Measured properties

| composition | Curie-Weiss temperature [K], experimental |
|---|---|
| Y3Co0.5Ni12.5B2 | 76 |
| FeO (fcc cation lattice) | -570 |
| HoCoSn (Pnma, TiNiSi type) | 6.5 |
| Bi0.5Ba0.25Pb0.25Fe0.5Mn0.25Ti0.25O3 (ceramic, double perovskite) | -164 |
| LiMnPO4 (Pnma, orthorhombic) | -80 |
| TbAu2In (Fm-3m, L2_1 (Heusler)) | -7 |
| Ho2Ti2O7 (Fd-3m, pyrochlore) | 1.9 |
| Sm3S4 (I-43d, Th3P4 type, from low-temperature data below about 4 K) | -0.9 |